Reported measurements

Measurements on LiI (Fm-3m, NaCl type (B1), for Li-I) yield a bond length of 3.025 Å.

By experiment, one obtains for MnFe2O4 (Fd-3m, spinel, octahedral B site, mixed cation occupancy, for (Mn,Fe)-O) a bond length of 2.037 Å.

Measurements on CsNb6Cl12O2 (P21/c, shortest Nb-Cl, for Nb-Cl) yield a bond length of 2.446 Å.

Measurements on K2PbNi(NO2)6 (Fm-3, cubic, for N-O) yield a bond length of 1.245 Å.

By experiment, one obtains for MnSb (NiAs type, for Mn-Sb) a bond length of 2.78 Å.

Measurements on CaMgSi2O6 (C2/c, diopside, to O3 site, longer bridging bond, for Si-O) yield a bond length of 1.69 Å.

By experiment, one obtains for H3PO4 (P21/c, monoclinic, single short P-O bond in PO4 tetrahedron, for P-O) a bond length of 1.52 Å.

Measurements on BaNd2ZnO5 (I4/mcm, for Zn-O) yield a bond length of 1.944 Å.

By experiment, one obtains for La2O3 (La2O3 type, mean M-O distance, for La-O) a bond length of 2.55 Å.

Measurements on ErBa2Cu3O6.99 (Pmmm, orthorhombic, Cu(1)-O(5), O site mostly vacant, for Cu-O) yield a bond length of 1.906 Å.

Measurements on MgSO4 (Pnma, CuSO4 type, mean of six in MeO6 octahedron, for Mg-O) yield a bond length of 2.12 Å.

By experiment, one obtains for ZnTe (deduced from lattice constant, for Zn-Te) a bond length of 2.637 Å.

By experiment, one obtains for ZnF2 (P42/mnm, rutile, for Zn-F) a bond length of 2.05 Å.

By experiment, one obtains for Ca2MgSi2O7 (akermanite, mean of SiO4 tetrahedron, for Si-O) a bond length of 1.619 Å.

Measurements on Sc5Cl8 (for Sc-Sc) yield a bond length of 3.021 Å.

By experiment, one obtains for YH2 (for Y-H) a bond length of 2.25 Å.

Measurements on As2S3 (amorphous, for As-S) yield a bond length of 2.28 Å.

By experiment, one obtains for Au0.3Ni0.7 (powder, fcc, mean over all atom pairs, disordered solid solution) a bond length of 2.63 Å.

By experiment, one obtains for Bi2Ge3Te6 (R3m, film, for Bi-Te) a bond length of 2.99 Å.

Measurements on MgH2 (P42/mnm, α, rutile, apical H of MgH6 octahedron, for Mg-H) yield a bond length of 1.935 Å.

Measurements on BaIrO3 (C2/m, 9R, mean over Ir2 octahedron, refined composition BaIrO2.94, for Ir-O) yield a bond length of 2.04 Å.

By experiment, one obtains for LiH3(SeO3)2 (Pc, Se(2)-O(6), for Se-O, 298 K) a bond length of 1.67 Å.

Measurements on NiF2 (rutile type, four of the six M-X bonds, for Ni-F) yield a bond length of 2.021 Å.

Measurements on PtSn (P63/mmc, NiAs type, for Pt-Sn) yield a bond length of 2.73 Å.